Laboratory data

## Al2SiO4F2 (topaz, natural Brazil topaz, some OH may replace F, along c, 416.5 K)
Measured results
thermal conductivity: 0.133 W/(cm K)

## W (1600 K)
Measured results
thermal conductivity: 1.07 W/(cm K)

## PtSb2 (Pa-3, pyrite, p-type sample, intrinsic range, 300 K)
Measured results
thermal conductivity: 0.39 W/(cm K)

## InP (F-43m, zincblende, approximate)
Measured results
thermal conductivity: 0.68 W/(cm K)

## Al2O3 (ruby, Cr-doped (ruby))
Measured results
thermal conductivity: 0.4 W/(cm K)

## Pt (99.999% pure, 100 K)
Measured results
thermal conductivity: 0.79 W/(cm K)

## Y3Al5O12 (Ia-3d, garnet, Nd-doped, 200 K)
Measured results
thermal conductivity: 0.21 W/(cm K)

## Cu (purity at least 99.9%, 70 K)
Measured results
thermal conductivity: 6.7 W/(cm K)

## Ba2NaNb5O15 (Cmm2, orthorhombic, tungsten bronze type)
Measured results
thermal conductivity: 0.035 W/(cm K)

## Pt (500 K)
Measured results
thermal conductivity: 0.73 W/(cm K)

## AlN (hexagonal, 100 K)
Measured results
thermal conductivity: 17.5 W/(cm K)

## C (Fd-3m, diamond, natural isotopic composition, HPHT, 298 K)
Measured results
thermal conductivity: 22.3 W/(cm K)

## Ti (purity at least 99.9%, 1400 K)
Measured results
thermal conductivity: 0.236 W/(cm K)

## C (diamond, type I, provisional value, 373.2 K)
Measured results
thermal conductivity: 7.03 W/(cm K)

## InAs (cubic, 300 K)
Measured results
thermal conductivity: 0.27 W/(cm K)

## Tl (273 K)
Measured results
thermal conductivity: 0.5 W/(cm K)

## Al2O3 (α, 1073 K)
Measured results
thermal conductivity: 0.07 W/(cm K)

## C (graphite, along c, 500 K)
Measured results
thermal conductivity: 0.05 W/(cm K)

## Zn (hcp, 273 to 373 K)
Measured results
thermal conductivity: 1.13 W/(cm K)

## AlN (P63mc, wurtzite, purest crystals, 298 K)
Measured results
thermal conductivity: 3.2 W/(cm K)

## Cu (99.95% pure, 30 K)
Measured results
thermal conductivity: 14 W/(cm K)

## Zr (2000 K)
Measured results
thermal conductivity: 0.313 W/(cm K)

## SnO2 (ceramic, 98 wt% SnO2, bulk density 6.62 g/cm3, 364.1 K)
Measured results
thermal conductivity: 0.256 W/(cm K)

## AlSb (F-43m, zincblende, n-type, 100 K)
Measured results
thermal conductivity: 1 W/(cm K)

## Cu3Sn (orthorhombic ε)
Measured results
thermal conductivity: 0.704 W/(cm K)

## Ho (provisional value, along c, 298.2 K)
Measured results
thermal conductivity: 0.222 W/(cm K)

## Mg (purity at least 99.9%, 100 K)
Measured results
thermal conductivity: 1.69 W/(cm K)

## ZrC0.90 (ceramic, sintered, carbon-deficient, 298.2 K)
Measured results
thermal conductivity: 0.116 W/(cm K)

## SiO2 (quartz, recommended values, high purity, along c, 600 K)
Measured results
thermal conductivity: 0.05 W/(cm K)

## Al (300 K)
Measured results
thermal conductivity: 2.36 W/(cm K)

## Tl (194 K)
Measured results
thermal conductivity: 0.531 W/(cm K)

## NH4H2PO4 (tetragonal, along c, 315.2 K)
Measured results
thermal conductivity: 0.00711 W/(cm K)